Values from experiment

Nb (99.90% purity, 873 K) by measurement -> thermal conductivity 65 W/(m K)
Al6Si2O13 (ceramic, mullite, 1073 K) by measurement -> thermal conductivity 4 W/(m K)
Al71Pd20Re9 (icosahedral quasicrystal, 298 K) by measurement -> thermal conductivity 1.3 W/(m K)
KAl3Si3O10(OH)2 (polycrystal, muscovite, 298 K) by measurement -> thermal conductivity 2.3 W/(m K)
Ni (fcc, 293 K) by measurement -> thermal conductivity 90 W/(m K)
Si (recommended bulk value, peak of the conductivity, 30 K) by measurement -> thermal conductivity 5500 W/(m K)
ZnS (cubic, 298 K) by measurement -> thermal conductivity 27 W/(m K)
Cu (pure, 373 K) by measurement -> thermal conductivity 377 W/(m K)
CaMg(CO3)2 (R-3, dolomite, at Earth-surface temperature) by measurement -> thermal conductivity 5.3 W/(m K)
Ar (solid, solid near melting point) by measurement -> thermal conductivity 0.3 W/(m K)
W (bcc, 298 K) by measurement -> thermal conductivity 160 W/(m K)
Fe3Si (298 K) by measurement -> thermal conductivity 17 W/(m K)
Y0.065Zr0.935O1.9675 (ceramic, sintered powder, 500 K) by measurement -> thermal conductivity 1.9 W/(m K)
SrMn0.975Mo0.025O3 (400 K) by measurement -> thermal conductivity 5 W/(m K)
ZrB2 (ceramic, corrected to full density from 92.5% dense, 323 K) by measurement -> thermal conductivity 125 W/(m K)
Cu11.25Cd0.75Sb4S13 (lattice part) by measurement -> thermal conductivity 0.33 W/(m K)
Al2O3 (sapphire, along c, 300 K) by measurement -> thermal conductivity 35 W/(m K)
HfB2 (ceramic, reaction spark plasma sintered, 95.4% dense, 873 K) by measurement -> thermal conductivity 91 W/(m K)
Ag42.5In42.5Yb15 (quasicrystal, 298 K) by measurement -> thermal conductivity 4.8 W/(m K)
Y3Al5O12 (garnet, laser rod material) by measurement -> thermal conductivity 13 W/(m K)
Se (in the basal plane, 173.2 K) by measurement -> thermal conductivity 2 W/(m K)
Mg (99.6% pure, 773.15 K) by measurement -> thermal conductivity 131 W/(m K)
FeSi2 (β, lattice part, 300 K) by measurement -> thermal conductivity 4 W/(m K)
CaF2 (crystal with cracks, 298 K) by measurement -> thermal conductivity 9.7 W/(m K)